In the laboratory, Cs2MnCl4 (I4/mmm, powder, α, K2NiF4 type, along c) shows a unit cell of c = 17 Å.
In the laboratory, CsCd(NO2)3 (perovskite, cubic or pseudocubic cell) shows a unit cell of a = 5.39 Å.
In the laboratory, TlCu3.99Se3 shows a unit cell of a = 12.431 Å, b = 12.8 Å, c = 3.935 Å.
According to lab measurements, Mn3O4 (I41/amd, hausmannite) has a unit cell of a = 5.76 Å, c = 9.44 Å.
According to lab measurements, Pb3O4 (P42/mbc, minium) has a unit cell of a = 8.82 Å, c = 6.59 Å.
In the laboratory, NiAs (P63/mmc, niccolite) shows a unit cell of a = 3.602 Å, c = 5.009 Å.
In the laboratory, NH4BaP3O9(H2O) shows a unit cell of a = 11.705 Å, b = 12.12 Å, c = 7.558 Å.
According to lab measurements, MoN0.45 (film, cubic, on fused silica, grown at 120 mTorr) has a unit cell of a = 4.17 Å.
In the laboratory, YSi2 (orthorhombic) shows a unit cell of a = 4.05 Å, b = 3.95 Å, c = 13.4 Å.
According to lab measurements, Sm2(SO4)3(H2O)8 has a unit cell of a = 13.43 Å.
According to lab measurements, K2MnF6 (powder, trigonal) has a unit cell of a = 5.71 Å, c = 4.65 Å.
According to lab measurements, Li2CeGe (orthorhombic) has a unit cell of a = 18.73 Å, b = 6.92 Å, c = 4.51 Å.
In the laboratory, Al2O3 (δ, tetragonal) shows a unit cell of a = 7.94 Å, c = 23.5 Å.
According to lab measurements, Hg0.6Tl0.4Ba2Ca2Cu3O8 (ceramic, Hg-1223, tetragonal, nominal composition, excess oxygen, minor impurity phases) has a unit cell of a = 3.849 Å, c = 15.801 Å.
According to lab measurements, Tl2PbGeS4 (monoclinic) has a unit cell of a = 8.908 Å.
According to lab measurements, U2N3 (bcc) has a unit cell of a = 10.678 Å.
According to lab measurements, CrOCl (FeOCl type) has a unit cell of a = 3.88 Å, c = 3.2 Å.
In the laboratory, CoAs3 (Im-3, cubic) shows a unit cell of a = 8.18 Å.
According to lab measurements, EuCl2 (powder, PbCl2 type, Pbnm setting, 298 K) has a unit cell of a = 8.965 Å.
According to lab measurements, LiH (Fm-3m, rock-salt) has a unit cell of a = 4.075 Å.
In the laboratory, GdMn2O5 (298 K) shows a unit cell of a = 7.36 Å, b = 8.52 Å, c = 5.69 Å.
According to lab measurements, KBaB5O9 has a unit cell of a = 6.717 Å, b = 8.272 Å, c = 14.262 Å.
In the laboratory, CaHAsO4 (weilite) shows a unit cell of a = 7.11 Å, b = 6.94 Å, c = 7.15 Å.
In the laboratory, Nd0.6Sr0.4Co0.7Fe0.3O3 (powder, orthorhombic GdFeO3-type perovskite, oxygen content 3-delta) shows a unit cell of a = 5.387 Å, b = 5.432 Å, c = 7.62 Å.